- Ni49.2Mn29.6Ga21.2 (10M martensite, magnitude only, 300 K): magnetic anisotropy constant (experimental) 0.145 MJ/m³
- Y1Gd0.9Tm1.1Ga0.75Fe4.25O12 (film, uniaxial Ku of [111] epitaxial film, not cubic K1; nominal composition): magnetic anisotropy constant (experimental) 0.000895 MJ/m³
- Fe0.8Si0.2 (bcc, approximate value): magnetic anisotropy constant (experimental) 0.008 MJ/m³
- Ni0.9853Cr0.0147 (K1, 298 K): magnetic anisotropy constant (experimental) -0.0011 MJ/m³
- Co0.03Ni0.97 (K1, 293 K): magnetic anisotropy constant (experimental) -0.001 MJ/m³
- Co (uniaxial Ku, 300 K): magnetic anisotropy constant (experimental) 0.45 MJ/m³
- Fe (K1, with K2 term, 473 K): magnetic anisotropy constant (experimental) 0.03 MJ/m³
- Tm2Fe14BH2.96 (K1, 293 K): magnetic anisotropy constant (experimental) -4.15 MJ/m³
- Co3Pt (298 K): magnetic anisotropy constant (experimental) 2 MJ/m³
- Mn0.98Co0.038Fe1.97O4 (K1, 290 K): magnetic anisotropy constant (experimental) -0.0007 MJ/m³
- CoPt (tetragonal, 298 K): magnetic anisotropy constant (experimental) 4.9 MJ/m³
- Mn0.891Fe2.093O4 (200 K): magnetic anisotropy constant (experimental) -0.00485 MJ/m³
- Sm3Fe5O12 (298 K): magnetic anisotropy constant (experimental) -0.002 MJ/m³
- Co0.01Mn0.99Fe2O4 (K1 with large higher-order terms K2, K3, 82 K): magnetic anisotropy constant (experimental) 0.0258 MJ/m³
- Y3Fe5O12 (garnet, 4.2 K): magnetic anisotropy constant (experimental) -0.0025 MJ/m³
- Co77Cr23 (P63/mmc, film, hcp, 25 nm thick film, 298 K): magnetic anisotropy constant (experimental) 0.0511 MJ/m³
- Y3Fe5O12 (K1, doped with 0.17 wt% Ru, no Zn, 295 K): magnetic anisotropy constant (experimental) 0.0009 MJ/m³
- La2Co14B (K1, 4.2 K): magnetic anisotropy constant (experimental) -1.3 MJ/m³
- Mn0.697Fe2.291O4 (200 K): magnetic anisotropy constant (experimental) -0.00172 MJ/m³
- GdCo5 (uniaxial anisotropy energy Ku): magnetic anisotropy constant (experimental) 4 MJ/m³
- Co (hexagonal, extrapolated to 0 K, approximate, 0 K): magnetic anisotropy constant (experimental) 0.8 MJ/m³
- Ni2MnGa (tetragonal martensite, below 276 K): magnetic anisotropy constant (experimental) 0.117 MJ/m³
- Fe (298 K): magnetic anisotropy constant (experimental) 0.0527 MJ/m³
- Fe0.1Co0.4Ni0.5 (K1, 293 K): magnetic anisotropy constant (experimental) -0.0072 MJ/m³